Laboratory data

| formula | monoclinic angle β [°], measured |
|---|---|
| LaCu6 (monoclinic, monoclinic phase, below about 500 K) | 91.4 |
| Ag2Pb22Sb20S53 (tubulite, monoclinic) | 93.2 |
| RbPb2Cl5 (monoclinic) | 90.12 |
| Al(NO3)3(H2O)9 (monoclinic) | 95.51 |